## KBr (approximate, over main infrared transmission range)
Measured results
refractive index: 1.52

## Pb3(PO4)2 (at 589 nm, hexagonal, in the basal plane)
Measured results
refractive index: 1.969

## Fe2O3 (R-3c, hematite, along c)
Measured results
refractive index: 2.797

## (NH4Cl)2FeCl3(H2O) (at 589 nm, orthorhombic)
Measured results
refractive index: 1.78

## Mg(UO2)2(PO4)2(H2O)8 (at 589 nm, Mg-autunite, in the basal plane)
Measured results
refractive index: 1.574

## C (Fd-3m, diamond, visible range, relative to air)
Measured results
refractive index: 2.42

## InP (at 639 nm)
Measured results
refractive index: 3.53

## CoAl2O4
Measured results
refractive index: 1.74

## ZnSe (film, approximate, at midpoint of transparency range)
Measured results
refractive index: 2.55

## CdTe (polycrystal, at 3000 nm, 298 K)
Measured results
refractive index: 2.7026

## Ge (at 10600 nm)
Measured results
refractive index: 4.001

## GeO2 (amorphous, at 589 nm)
Measured results
refractive index: 1.607

## SrTiO3 (at 5303.4 nm, 299 K)
Measured results
refractive index: 2.1005

## CaAl2Si2O8 (P6/mmm, at 589 nm, dmisteinbergite, along c)
Measured results
refractive index: 1.58

## KAlSi3O8 (at 589 nm, adularia, natural, 90.5 mol% Or, 8.3% Ab, least principal value)
Measured results
refractive index: 1.5192

## Y4Al(SiO4)2(OH)2F5 (P1, at 589 nm, kuliokite-(Y), middle principal value)
Measured results
refractive index: 1.7

## CsGa(SO4)2(H2O)12 (at 589.6 nm, cubic)
Measured results
refractive index: 1.465

## Si3N4 (amorphous, film, at 632.8 nm, typical value)
Measured results
refractive index: 2

## CaSO4 (anhydrite, red light, least principal value)
Measured results
refractive index: 1.571

## Na0.4Ca0.6Al1.6Si2.4O8 (at 589 nm, labradorite, middle principal value)
Measured results
refractive index: 1.564

## SiO (film, at 700 nm)
Measured results
refractive index: 2

## NH4H2PO4 (at 200 nm, relative to vacuum, along c, 298 K)
Measured results
refractive index: 1.5876

## LiTaO3 (at 600 nm, 0.02% Fe-doped, in the basal plane)
Measured results
refractive index: 2.18

## C (diamond, type II, infrared, 7-1000 um window range)
Measured results
refractive index: 2.4

## NaNO2 (at 1529.5 nm, middle principal value)
Measured results
refractive index: 1.401

## Ce2(SO4)3(H2O)2 (at 589 nm, β, middle principal value)
Measured results
refractive index: 1.653

## NaAlSi3O8 (at 589 nm, albite, greatest principal value)
Measured results
refractive index: 1.542

## VSi2
Measured results
refractive index: 3.849

## KBr (at 4000 nm)
Measured results
refractive index: 1.54

## NH4HS (at 589 nm, anisotropic crystal)
Measured results
refractive index: 1.74

## CuSeO4(H2O)5 (P-1, at 589 nm, triclinic)
Measured results
refractive index: 1.565

## SrAl3(PO4)(SO4)(OH)6 (at 589 nm, svanbergite, single value)
Measured results
refractive index: 1.633